Values from experiment

Q: What activation energy of ionic conduction has been measured for CsI (Pm-3m, CsCl structure, 573 to 753 K)?
A: 1.2 eV.

Task: give the experimental result for La0.9Sr0.1GaO2.95 (for O).
Answer: activation energy of ionic conduction 0.81 eV

Task: give the experimental result for HgI2 (polycrystal, β, 365 to 398 K).
Answer: activation energy of ionic conduction 0.96 eV

Q: What activation energy of ionic conduction has been measured for (ZrO2)0.92(Yb2O3)0.08 (total conductivity in air, for O, 1073 to 1573 K)?
A: 0.74 eV.

Task: give the experimental result for H2Sb4O11(H2O)3 (proton conduction, hydrated, for H).
Answer: activation energy of ionic conduction 0.42 eV

Q: What activation energy of ionic conduction has been measured for Ce0.8Sm0.2O2 (ceramic, total conductivity, oxygen-deficient O2-delta, sol-gel, sintered at 1300 C, for O)?
A: 0.87 eV.

Q: What activation energy of ionic conduction has been measured for KI (high-temperature region)?
A: 1.7 eV.

Q: What activation energy of ionic conduction has been measured for Ce0.9Y0.1O1.95 (Fm-3m, fluorite, for O)?
A: 0.97 eV.